Measured properties

formula	bulk plasmon energy (measured) [eV]
Rh (Fm-3m, fcc, low-energy volume plasmon, another lies higher)	8.8
C (Fd-3m, diamond, C(111) surface, first bulk plasmon loss)	34
TiN	26
GaSb	15